Measured properties

[measured] Pt (700 K): Seebeck coefficient = -13 μV/K
[measured] Ce3Pd20Si6 (Fm-3m, approximate maximum, somewhat above 20 K): Seebeck coefficient = 45 μV/K
[measured] Cd2Os2O7 (Fd-3m, pyrochlore, metallic phase, well above 225 K transition): Seebeck coefficient = 5 μV/K
[measured] Sc (older Pb reference scale, 80 K): Seebeck coefficient = -13 μV/K
[measured] Ba8Ga16Si30 (4.6e+20 carriers per cm³, clathrate, 300 K): Seebeck coefficient = -47 μV/K
[measured] CoSbS (4.8e+18 carriers per cm³, undoped, n-type, 298 K): Seebeck coefficient = -459 μV/K
[measured] RuP2 (7.4e+17 carriers per cm³, n-type, contains 0.85 wt% Sn from flux, 298 K): Seebeck coefficient = -170 μV/K
[measured] Mg2Sn0.765Ge0.22Sb0.015 (polycrystal, 1.8e+20 carriers per cm³, n-type, Sb-doped, hot-pressed): Seebeck coefficient = -148 μV/K